Laboratory data

- NaMg3B3Al6Si6O27(OH)4 (at 589 nm, tourmaline, along c): refractive index (measured) 1.6
- KAlSi3O8 (P-1, at 589 nm, microcline, greatest principal value): refractive index (measured) 1.5
- HgS (red, trigonal, along c): refractive index (measured) 3.2
- GaP (at 1-2 THz): refractive index (measured) 3.3
- KNO3 (at 589 nm, middle principal value): refractive index (measured) 1.5
- ZnSe (average value): refractive index (measured) 2.4
- Au (film, at 2000 nm): refractive index (measured) 0.54
- AgBr (mean over 0.45-30 um range): refractive index (measured) 2.2
- CaNdAlO4 (at 589 nm, middle principal value): refractive index (measured) 2
- ZnTe (at 3410 nm): refractive index (measured) 2.7
- SiC (P63mc, at 589 nm, 4H, in the basal plane): refractive index (measured) 2.7
- Pb4MnFe(VO4)4(H2O)2 (P21/m, at 671 nm, brackebuschite, least principal value): refractive index (measured) 2.3
- TiO2 (film, nominal visible value): refractive index (measured) 2.4
- NaAl3(PO4)2(OH)4 (P21/c, at 589 nm, brazilianite, Brazil sample, least principal value): refractive index (measured) 1.6
- Al0.4Ga0.6As (at 900 nm): refractive index (measured) 3.3
- Mn9(OH)9(H2O)2(AsO3)(AsO4)2 (at 589 nm, synadelphite, greatest principal value): refractive index (measured) 1.8
- SiO2 (α-cristobalite): refractive index (measured) 1.5
- MnWO4 (hübnerite, greatest principal value): refractive index (measured) 2.3
- SnO2 (P42/mnm, at 589 nm, cassiterite, yellow light, in the basal plane): refractive index (measured) 2
- CaF2 (Fm-3m, at 1571.5 nm, fluorite, in air): refractive index (measured) 1.4
- Mg3.5Al9Si1.5O20 (P21/c, at 589 nm, sapphirine, natural crystal, about 4% of Mg replaced by Fe, least principal value): refractive index (measured) 1.7
- MgF2 (at 750 nm, in the basal plane): refractive index (measured) 1.4
- SiO2 (amorphous, at 1950 nm, fiber core): refractive index (measured) 1.4
- BaAl12O19 (at 589 nm, β-alumina, least principal value): refractive index (measured) 1.7
- SrSiO3 (at 589 nm, greatest principal value): refractive index (measured) 1.6
- Rb2PdCl4 (middle principal value): refractive index (measured) 1.7
- RbCr(SO4)2(H2O)12 (at 431 nm, alum, relative to air, 285 to 290 K): refractive index (measured) 1.5
- Be2SiO4 (R-3, at 670.8 nm, phenakite, in the basal plane): refractive index (measured) 1.7
- AgBr (at 589 nm): refractive index (measured) 2.2
- Ca5(PO4)3F (at 589 nm, fluorapatite, natural mineral, green, Canada, in the basal plane): refractive index (measured) 1.6
- (NH4)2Zn(SO4)2(H2O)6 (at 431 nm, least principal value): refractive index (measured) 1.5
- (CaSO4)2(H2O) (at 589 nm, least principal value): refractive index (measured) 1.6